- Cr2(MoO4)3 (powder, orthorhombic, Sc2(WO4)3 type, along c, 673 to 973 K): linear thermal expansion coefficient (experimental) -1.5 10⁻⁶/K
- Mg(OH)2 (brucite, along c, 273 to 373 K): linear thermal expansion coefficient (experimental) 45 10⁻⁶/K
- La0.6Sr0.4Co0.2Fe0.8O3 (ceramic, oxygen-deficient (3-delta), 698 to 1273 K): linear thermal expansion coefficient (experimental) 24.5 10⁻⁶/K
- Be (273 to 373 K): linear thermal expansion coefficient (experimental) 11 10⁻⁶/K
- AlN (ceramic, 298 K): linear thermal expansion coefficient (experimental) 2.7 10⁻⁶/K
- Lu2W3O12 (along b, 473 to 1073 K): linear thermal expansion coefficient (experimental) -2.89 10⁻⁶/K
- Cu (Fm-3m, polycrystal, fcc, electrodeposited, 99.8% pure, 273 to 373 K): linear thermal expansion coefficient (experimental) 16.5 10⁻⁶/K
- AlN (ceramic, 313 to 673 K): linear thermal expansion coefficient (experimental) 4.45 10⁻⁶/K
- Be (along c, 123 K): linear thermal expansion coefficient (experimental) 1.6 10⁻⁶/K
- Bi (313 K): linear thermal expansion coefficient (experimental) 13.46 10⁻⁶/K
- W (recommended value, 2400 K): linear thermal expansion coefficient (experimental) 7.1 10⁻⁶/K
- ZrO2 (ceramic, engineering ceramic): linear thermal expansion coefficient (experimental) 9.6 10⁻⁶/K
- Ga2Te3 (77 K): linear thermal expansion coefficient (experimental) 9.2 10⁻⁶/K
- CaCO3 (R-3c, calcite, along c, 273 to 373 K): linear thermal expansion coefficient (experimental) 26 10⁻⁶/K
- CaSO4(H2O)2 (gypsum, along principal axis 2, 313 K): linear thermal expansion coefficient (experimental) 42 10⁻⁶/K
- S (α): linear thermal expansion coefficient (experimental) 74.33 10⁻⁶/K
- Ba (Im-3m, bcc, 273 to 373 K): linear thermal expansion coefficient (experimental) 18 10⁻⁶/K
- Pb (553 K): linear thermal expansion coefficient (experimental) 34.2 10⁻⁶/K
- InN (P63mc, wurtzite, along c, 300 K): linear thermal expansion coefficient (experimental) 2.9 10⁻⁶/K
- Al2O3 (crucible material): linear thermal expansion coefficient (experimental) 8 10⁻⁶/K
- Al2TiO5 (ceramic, grain size 4 um): linear thermal expansion coefficient (experimental) 5 10⁻⁶/K
- ZnTe (700 K): linear thermal expansion coefficient (experimental) 9.65 10⁻⁶/K
- VC (293 K): linear thermal expansion coefficient (experimental) 5.6 10⁻⁶/K
- Ge (200 K): linear thermal expansion coefficient (experimental) 5 10⁻⁶/K
- Pb5(VO4)3Cl (β, monoclinic apatite, along b, 1073 to 1173 K): linear thermal expansion coefficient (experimental) 174.5 10⁻⁶/K
- MgAl2O4 (cubic, 293 to 1073 K): linear thermal expansion coefficient (experimental) 8.6 10⁻⁶/K
- YPO4 (I41/amd, zircon, along a, 293 to 1293 K): linear thermal expansion coefficient (experimental) 5.4 10⁻⁶/K
- SiC (hexagonal, along a, 300 to 350 K): linear thermal expansion coefficient (experimental) 3.2 10⁻⁶/K
- Cd (hexagonal, in the basal plane, 294 to 373 K): linear thermal expansion coefficient (experimental) 17.9 10⁻⁶/K
- Cd (291 K): linear thermal expansion coefficient (experimental) 29 10⁻⁶/K
- ZnCr2O4 (spinel, listed for 800 °C): linear thermal expansion coefficient (experimental) 7.1 10⁻⁶/K
- Sc2(WO4)3 (mean linear, anisotropic compound, 73 to 873 K): linear thermal expansion coefficient (experimental) -1.4 10⁻⁶/K